Laboratory data

- CdGa2S4 (effective value from heat capacity at the stated temperature, calorimetric, 100 K): Debye temperature (experimental) 394 K
- AuGa2 (from 197Au recoil-free fraction): Debye temperature (experimental) 140 K
- Ba8Ga16Ge30 (p-type): Debye temperature (experimental) 288 K
- Kr (solid): Debye temperature (experimental) 73 K
- Ru (chosen to fit specific heat at 100-300 K, calorimetric, 100 to 300 K): Debye temperature (experimental) 400 K
- Hf (Debye fit near T/theta = 0.3, calorimetric): Debye temperature (experimental) 195 K
- Sb (Debye fit where cv is half the Dulong-Petit value, calorimetric): Debye temperature (experimental) 200 K
- Yb (calorimetric): Debye temperature (experimental) 120 K
- Sr (Fm-3m, fcc, low-temperature limit, calorimetric): Debye temperature (experimental) 147 K
- FeO (Fm-3m, rock salt, nonstoichiometric Fe(1-x)O, elastic, 298 K): Debye temperature (experimental) 494 K
- Bi: Debye temperature (experimental) 119 K
- Cu (calorimetric): Debye temperature (experimental) 345 K
- Li (resistivity corrected to constant density, from data between one third of the Debye temperature and the Debye temperature, resistivity): Debye temperature (experimental) 440 K
- Ag (low-temperature limit, calorimetric, 0 K): Debye temperature (experimental) 226 K
- Ir (from measurements near half the Debye temperature): Debye temperature (experimental) 290 K
- HgTe: Debye temperature (experimental) 138 K
- EuS (calorimetric): Debye temperature (experimental) 204 K
- Se (trigonal, calorimetric): Debye temperature (experimental) 152.5 K
- Ge (value at 0 K): Debye temperature (experimental) 362 K
- Ca (from specific heat at T near half the Debye temperature, calorimetric): Debye temperature (experimental) 230 K
- As (rhombohedral, calorimetric, 298 K): Debye temperature (experimental) 275 K
- Cd (calorimetric, 50 to 380 K): Debye temperature (experimental) 168 K
- KBr (for T near half the Debye temperature, calorimetric): Debye temperature (experimental) 180 K
- Kr (solid, value at 0 K, from heat capacity, calorimetric, 0 K): Debye temperature (experimental) 71.9 K
- Zn (elastic): Debye temperature (experimental) 307 K
- In (mostly from very low temperature heat capacity, calorimetric): Debye temperature (experimental) 108 K
- Nb0.6Os0.4: Debye temperature (experimental) 310 K
- Ag (calorimetric): Debye temperature (experimental) 210 K
- Pd (Fm-3m, fcc): Debye temperature (experimental) 274 K
- ThB6 (diffraction): Debye temperature (experimental) 530 K
- O2 (solid, determined at T near half the Debye temperature, calorimetric): Debye temperature (experimental) 90 K
- CsGa(SeO4)2(H2O)12 (counted per ion, not per atom, elastic): Debye temperature (experimental) 118 K